Reported measurements

composition	magnetic order (measured)
CsMnBr3 (120 degree triangular structure, moments in ab plane)	antiferromagnetic
Pr2NiCrO6 (hydrothermal, orthorhombic, from room-temperature hysteresis, 298 K)	ferromagnetic
(In0.94Mn0.03Fe0.03)2O3 (ceramic, 300 K)	ferromagnetic
ThMn2Si2 (Mn moments)	antiferromagnetic
LaMnO3 (A-type)	antiferromagnetic
SmRu2Ge2	ferromagnetic
EuPb3 (Pm-3m, AuCu3 type)	antiferromagnetic
GdS (Fm-3m, NaCl-type)	antiferromagnetic
Er2Fe3Si5 (P4/mnc, Sc2Fe3Si5 type)	antiferromagnetic
La2SrFe2CoO9 (Immm, ceramic, orthorhombic triple perovskite, second ordering effect near 50 K)	ferromagnetic
K2CuF4 (I4/mmm, K2NiF4 type)	ferromagnetic
MnWO4 (monoclinic)	antiferromagnetic
Nd2Co7B3	ferromagnetic
Cr0.5Cu0.5PS3	antiferromagnetic
UAs (Fm-3m, NaCl type)	antiferromagnetic
GdAu2 (I4/mmm, polycrystal, MoSi2 type)	antiferromagnetic
UN (Fm-3m, NaCl type, type I)	antiferromagnetic
Gd0.17Cu0.83 (amorphous)	ferromagnetic
La2CuO4 (layered perovskite)	antiferromagnetic
Ag5Fe3F14	ferrimagnetic
Fe7S8 (pyrrhotite)	ferrimagnetic
NdFe4Sb12 (Im-3, filled skutterudite)	ferromagnetic
Pd0.9Fe0.1	ferromagnetic
La0.5Sr1.5MnO4 (layered perovskite, charge and orbital ordered)	antiferromagnetic